Measured properties

Ge (for O, 924 to 1124 K) was studied experimentally, and its activation energy of diffusion equals 2.08 eV.
As measured, Ge (electronically intrinsic, for P, 923 to 1193 K) is found to have an activation energy of diffusion of 2.85 eV.
As measured, Bi (self-diffusion, for Bi, along c) is found to have an activation energy of diffusion of 1.3 eV.
Fe (bcc, interstitial diffusion, for N) was studied experimentally, and its activation energy of diffusion equals 0.79473 eV.
As measured, ZnTe (Al-doped about 5e19 cm-3, extrinsic, approximate, for Zn) is found to have an activation energy of diffusion of 1.7 eV.
As measured, Si (approximate, neglects concentration effects, for As) is found to have an activation energy of diffusion of 4.05 eV.
As measured, NiO (dilute solute diffusion, for Ca) is found to have an activation energy of diffusion of 3.4 eV.
KCl (lattice diffusion, for Cl) was studied experimentally, and its activation energy of diffusion equals 1.9588 eV.
As measured, Co (self-diffusion, for Co) is found to have an activation energy of diffusion of 2.94 eV.
As measured, Al (for Al) is found to have an activation energy of diffusion of 1.234 eV.
InP (for Cu, 873 to 1173 K) was studied experimentally, and its activation energy of diffusion equals 0.69 eV.
As measured, Ag2Te (α, for Cu) is found to have an activation energy of diffusion of 0.1153 eV.
Ti (Im-3m, β, below about 1200 C, for Sn) was studied experimentally, and its activation energy of diffusion equals 1.3703 eV.
InP (for Zn) was studied experimentally, and its activation energy of diffusion equals 1.4 eV.
Si (intrinsic, neutral-vacancy term, for Al) was studied experimentally, and its activation energy of diffusion equals 3.41 eV.
As measured, SiO2 (amorphous, molecular diffusion of oxygen, for O2) is found to have an activation energy of diffusion of 1.1708 eV.
Cu (for Cu) was studied experimentally, and its activation energy of diffusion equals 2.2 eV.
Si (low dopant concentration, below 1e18 cm-3, for Bi) was studied experimentally, and its activation energy of diffusion equals 3.85 eV.
As measured, Fe (α, self-diffusion, average of experimental values, for Fe) is found to have an activation energy of diffusion of 2.8 eV.
Nb (bcc, mean of literature values, for N) was studied experimentally, and its activation energy of diffusion equals 1.5 eV.
As measured, Ta (Im-3m, bcc, for C) is found to have an activation energy of diffusion of 1.67 eV.
As measured, Mg (P63/mmc, hcp, first of two values listed, for Mg) is found to have an activation energy of diffusion of 1.4 eV.
As measured, InAs (F-43m, zincblende, for Te) is found to have an activation energy of diffusion of 1.28 eV.
Fe (bcc, activation enthalpy of Snoek relaxation, interstitial solute jumps, for N) was studied experimentally, and its activation energy of diffusion equals 0.79 eV.
As measured, Fe (α, for C) is found to have an activation energy of diffusion of 0.86729 eV.
Si (for S) was studied experimentally, and its activation energy of diffusion equals 2.2 eV.
Hf (P63/mmc, α (hcp), first of two values listed, for Hf) was studied experimentally, and its activation energy of diffusion equals 3.84 eV.
As measured, SiO2 (amorphous, silica glass, for Ar, 713 to 833 K) is found to have an activation energy of diffusion of 1.0451 eV.
As measured, Si (film, epitaxial layer, for Al, 1392 to 1663 K) is found to have an activation energy of diffusion of 3.41 eV.
As measured, Hg0.8Cd0.2Te (fast component, low Hg pressure, vacancy mechanism, at fixed Hg pressure, for Hg, 673 to 763 K) is found to have an activation energy of diffusion of 2.4 eV.
ZnTe (for Zn, 1033 to 1133 K) was studied experimentally, and its activation energy of diffusion equals 2.56 eV.
As measured, Al2O3 (for O) is found to have an activation energy of diffusion of 7.5 eV.